Reported measurements

Researchers measured Ti0.90V0.10 (ω, metastable, formed by high-pressure soaking; overall alloy composition) and found that its unit cell is a = 4.59 Å, c = 2.81 Å.
Researchers measured Cu2S (high-digenite (I), cubic, 738 K) and found that its unit cell is a = 5.72 Å.
When NaSm3(GeO4)2(OH)2 (Bb setting, c unique) is measured, the unit cell is a = 18.21 Å, b = 12.15 Å, c = 5.27 Å.
Researchers measured Ga0.83In0.17As (film) and found that its unit cell is a = 5.72 Å.
When LiBr (298 K) is measured, the unit cell is a = 5.49 Å.
Researchers measured Mg2.5K2Ca1.5(H2O)30Al10Si26O72 (P63/mmc, mazzite) and found that its unit cell is a = 18.39 Å, c = 7.65 Å.
Researchers measured Ti2Na(PO4)3 (R-3c, rhombohedral) and found that its unit cell is a = 8.49 Å, c = 21.78 Å.
Researchers measured In2Te3 (β, zincblende like) and found that its unit cell is a = 6.16 Å.
When Ta2N (film, hexagonal, sputtered, rounded to one digit) is measured, the unit cell is a = 3 Å, c = 5 Å.
Researchers measured TiGa2 (HfGa2 type) and found that its unit cell is a = 3.93 Å.
When CaTh(PO4)2 (brabantite, natural mineral, unheated) is measured, the unit cell is a = 6.73 Å, b = 6.93 Å, c = 6.44 Å.
Researchers measured TlSc3B (Pm-3m, antiperovskite) and found that its unit cell is a = 4.52 Å.
Researchers measured Cu3AsSe4 (sphalerite type) and found that its unit cell is a = 5.5 Å.
Researchers measured Ag2In4Ca (Im-3, 1/1 approximant, Tsai-type) and found that its unit cell is a = 15.45 Å.
Researchers measured Pu (Fm-3m, δ, fcc, above 320 C) and found that its unit cell is a = 4.64 Å.
When MnF2 (tetragonal, distorted rutile) is measured, the unit cell is a = 4.87 Å, c = 3.31 Å.
When CuGa0.6In0.4Se2 (I-42d, chalcopyrite) is measured, the unit cell is a = 5.68 Å, c = 11.26 Å.
Researchers measured Nd6CdGe2S14 (rhombohedral) and found that its unit cell is a = 10.15 Å.
Researchers measured CaAl2Si2O8 (primitive anorthite, 298 K) and found that its unit cell is a = 8.17 Å, b = 12.87 Å, c = 14.16 Å.
When LiMgN (CaF2 type, ternary) is measured, the unit cell is a = 4.97 Å.
When Fe2Sc (P63/mmc, MgZn2 type, low-temperature phase) is measured, the unit cell is c = 8.04 Å.
Researchers measured K2BaFe(NO2)6 (J2_1 or related) and found that its unit cell is a = 10.43 Å.
When Ca9Cd4Bi9 (Ca9Mn4Bi9 type) is measured, the unit cell is a = 22.58 Å, b = 12.78 Å, c = 4.74 Å.
Researchers measured Li(N2H5)SO4 (Pbn21 setting) and found that its unit cell is a = 8.97 Å, b = 9.91 Å, c = 5.18 Å.